Experimental results

- Ta (polycrystal, electropolished, contact depth above 150 nm, 298 K): nanoindentation hardness (experimental) 2 GPa
- (Mo0.67Ho0.33)2AlC (approximate value): nanoindentation hardness (experimental) 10 GPa